Laboratory data

| composition | melting point [°C], experimental |
|---|---|
| Ir (Fm-3m, fcc) | 2454 |
| Ta4HfC5 (approximate value) | 4000 |
| BF3(H2O)2 (Pnma) | 6 |
| Ag (solidus, 99.9% Ag) | 960 |
| NaPb | 368 |
| Cr2O3 (rhombohedral) | 2275 |
| Mg5Tl2 | 413 |
| AgInSe2 | 777 |